{"formula": "Al2O3 (ceramic, at 10 GHz)", "source": "measured", "static permittivity": 9.6}